Measured properties

When Nb3Pt (argon arc-melted) is measured, the superconducting temperature is 11 K.
When Hg (solid) is measured, the superconducting temperature is 4.2 K.
When BaPb0.7Bi0.3O3 (bulk, solid-state reacted, nominal composition) is measured, the superconducting temperature is 13 K.
When YBa2Cu3O6.9 (orthorhombic, maximum attainable, optimum oxygen content) is measured, the superconducting temperature is 93 K.
Researchers measured Rb2KC60 and found that its superconducting temperature is 26 K.
When La80Ru20 (amorphous, zero resistivity) is measured, the superconducting temperature is 2.6 K.
Researchers measured NbAl0.24Ga0.05Ge0.05 (highest reported) and found that its superconducting temperature is 20 K.
When TlBaSrCa2Cu3O9 (1223, oxygen-deficient, O9-delta) is measured, the superconducting temperature is 116 K.